compound	saturation moment per atom (lab-measured) [μB]
Co2FeGe (Fm-3m, L2_1)	1.43
Fe2O3 (maghemite (γ), 0 K)	0.486
EuO	3.5
DyAl2 (Fd-3m, C15)	3.21
NdFe4As12 (approximate, at 7 T, close to saturation, 2 K)	0.135
Gd0.25Co0.75 (amorphous)	0.6
Tb1.98Y1.02Fe5O12 (garnet, spontaneous, earlier measurement, along [111], 4.2 K)	0.4475
Ni0.979W0.021	0.49
Co (film, hcp, 80 Å film between Ni80Fe20 and Mo)	1.5
DyCo2Fe2B	0.567
Fe3Al0.5Si0.5 (spontaneous magnetisation, 10 K)	1.38
Co (saturation, extrapolated to 0 K, 0 K)	1.716
Rh1.6Co0.4MnSn (Fm-3m, L2_1 Heusler)	1.12
Mn3.3Ge (tetragonal, possibly Ti3Cu type, extrapolated to 0 K, composition approximate, 0 K)	0.115
Ni2Mn1.392In0.608 (at 5 T, martensitic state, 5 K)	0.487
Fe (near 0 K, from saturation magnetisation)	2.214
Nd(Co0.56Fe0.44)9Si2 (I41/amd)	1.276
NiFeAlO4 (Fd-3m, spinel, quenched, at absolute zero)	0.06
ThCu3Mn4O12 (Im-3, distorted perovskite, NaMn7O12 type, 4.2 K)	0.645
Fe (Im-3m, film, bcc, 0.85 nm film on V(110), Cr capped, 2 K)	1.5
CuFe2O4 (Fd-3m, spinel, from saturation magnetisation)	0.186
Fe58Si42 (disordered alloy, per Fe atom, 5 K)	0.46
Fe2B (I4/mcm, Al2Cu type)	1.28
Li0.5Fe1.5CrO4 (spinel, 0 K)	0.12